Task: give the experimental result for BaF2 (305 K).
Answer: thermal conductivity 0.109 W/(cm K)

Task: give the experimental result for Al2O3 (R-3c, α (corundum), 77 K).
Answer: thermal conductivity 10 W/(cm K)

Q: What thermal conductivity has been measured for SiO2 (amorphous, 500 K)?
A: 0.0162 W/(cm K).

Task: give the experimental result for Na0.01Mn0.99Te (1200 K).
Answer: thermal conductivity 0.0125 W/(cm K)